Reported measurements

ZnO (P63mc, wurtzite, average computed from measured stiffnesses) was studied experimentally, and its shear modulus equals 43 GPa. Ag (fcc) was studied experimentally, and its shear modulus equals 29 GPa. As measured, TlCl (Pm-3m) is found to have a shear modulus of 9 GPa. As measured, TiC (isotropic average) is found to have a shear modulus of 188 GPa.